Experimental results

YCo5 (P6/mmm, CaZn5 type, uniaxial, easy axis c, 298 K) | measured | magnetic anisotropy constant 5.7 MJ/m³
Gd0.21(Fe0.94Co0.06)0.79 (amorphous, film, uniaxial Ku, positive for perpendicular easy axis, evaporated film, 298 K) | measured | magnetic anisotropy constant 0.028 MJ/m³